Reported measurements

formula, source, melting point [°C]
"Ni3Al (Pm-3m, L1_2, incongruent (peritectic))", lab-measured, 1395
BeO, lab-measured, 2533
"SiO2 (β-cristobalite, approximate)", lab-measured, 1710
"TiN (Fm-3m, rocksalt)", lab-measured, 3030
FeSi, lab-measured, 1405
GeH3Br, lab-measured, -32
BaMnF4, lab-measured, 755
Sm2O3, lab-measured, 2310
NaCl, lab-measured, 801
CsSrCl3, lab-measured, 834
GeI4, lab-measured, 145
Li2W2O7, lab-measured, 720